Measured properties

Sb (rhombohedral, along c, 300 K) | experimental | Seebeck coefficient 27 μV/K
Fe (200 K) | experimental | Seebeck coefficient 17 μV/K
Y (older Pb reference scale, in the basal plane, 150 K) | experimental | Seebeck coefficient -3.1 μV/K
CeNi2 (value at the broad positive peak, 200 K) | experimental | Seebeck coefficient 20 μV/K
Ti | experimental | Seebeck coefficient 7.3 μV/K
Rh (300 K) | experimental | Seebeck coefficient 1 μV/K
Yb4Bi3 (298 K) | experimental | Seebeck coefficient -16 μV/K
Cu (700 K) | experimental | Seebeck coefficient 3.83 μV/K
Cd | experimental | Seebeck coefficient 2.8 μV/K
BiCuSeO (3.4e+17 carriers per cm³, undoped, p-type, 873 K) | experimental | Seebeck coefficient 400 μV/K
K (273 K) | experimental | Seebeck coefficient -11.3 μV/K
Pd (100 K) | experimental | Seebeck coefficient 1.1 μV/K